Values from experiment

When Ni (binding energy per adsorbed atom, for S) is measured, the heat of adsorption is 4.5 eV.
When W ((100) face, single adatom binding energy, derived from desorption field relative to W adatom, for Os) is measured, the heat of adsorption is 8 eV.
Researchers measured GaAs (for H) and found that its heat of adsorption is 2.56 eV.
Researchers measured W ((110) face, binding energy of single W adatom, for W, 20 K) and found that its heat of adsorption is 5.3 eV.